Laboratory data

| composition | melting point [°C], measured |
|---|---|
| Ca2FeAlSiO7 (ferrigehlenite) | 1285 |
| AlCl3 (anhydrous) | 192.4 |
| ThC2 (tetragonal) | 2655 |
| Nd2(MoO4)3 (tetragonal) | 1176 |
| Po | 252 |
| NaNO3 (freezing point) | 312 |
| WF6 | -0.4 |
| B (polycrystal, approximate, pyrometer uncalibrated, no window correction) | 2100 |
| HBr(H2O)3 (solid) | -48 |
| AlCl3 (at 2.5 atm, sublimes at 1 atm) | 190 |
| SrS (cubic) | 2226 |
| Te2OF10 | -36.6 |
| RbCr(SO4)2(H2O)12 (Pa-3, alum) | 107 |
| S (α, orthorhombic) | 112.8 |
| (NPF2)10 (cyclic decamer) | -51 |
| Al3Ni (Pnma) | 854 |
| GaP (F-43m, zinc blende) | 1480 |
| LaAl (incongruent (peritectic decomposition)) | 873 |
| Cr2O3 | 2275 |
| AlCl3 | 189 |
| Ru5Si3 | 1550 |
| Fe2B (tetragonal) | 1389 |
| Cu2CdSiTe4 (tetragonal, incongruent) | 650 |
| CeO2 (cubic, approximate) | 2600 |